Measurements on H2O (ice, adiabatic, artificial ice, corrected to -16 C, 257 K) yield an elastic constant C12 of 7.07 GPa.

By experiment, one obtains for Nb (Im-3m, bcc, 300 K) an elastic constant C12 of 134.5 GPa.

Measurements on Mg0.8Fe0.2SiO3 (orthorhombic pyroxene, 298 K) yield an elastic constant C12 of 78.9 GPa.

Measurements on NbN (film, epitaxial single-crystal film on MgO(001), from SAW dispersion inversion) yield an elastic constant C12 of 152 GPa.

By experiment, one obtains for Ta (100 K) an elastic constant C12 of 159.12 GPa.

Measurements on GaPO4 (low-temperature form, point group 32, 298 K) yield an elastic constant C12 of 21.81 GPa.

Measurements on Gd3Ga5O12 (Ia-3d, garnet, sample labelled [110], 293 K) yield an elastic constant C12 of 114.9 GPa.

Measurements on TiN (film, cubic, epitaxial single-crystal film on MgO(001), 0.44 um thick) yield an elastic constant C12 of 145 GPa.

By experiment, one obtains for MgSiO3 (enstatite (orthorhombic pyroxene), 298 K) an elastic constant C12 of 72.4 GPa.

By experiment, one obtains for In (tetragonal, adiabatic, 300 K) an elastic constant C12 of 39.4 GPa.

By experiment, one obtains for TiO2 (tetragonal) an elastic constant C12 of 173 GPa.

Measurements on TiO2 (tetragonal 4/mmm) yield an elastic constant C12 of 176 GPa.

By experiment, one obtains for Be (hexagonal, 225 K) an elastic constant C12 of 27.4 GPa.

Measurements on Pd (Fm-3m, fcc) yield an elastic constant C12 of 176.1 GPa.

By experiment, one obtains for CsCl (286 K) an elastic constant C12 of 8.93 GPa.

By experiment, one obtains for Mg (hexagonal, isothermal, 293 K) an elastic constant C12 of 25 GPa.